Measured properties

In the laboratory, V (bcc) shows a cohesive energy of 5.3 eV per atom.
According to lab measurements, Cr (heat of vaporisation to atoms) has a cohesive energy of 4.12 eV per atom.
In the laboratory, BN (F-43m, zincblende) shows a cohesive energy of 6.8 eV per atom.
In the laboratory, KAlSi3O8 (microcline, atomization enthalpy at 298 K, 298 K) shows a cohesive energy of 5.8108 eV per atom.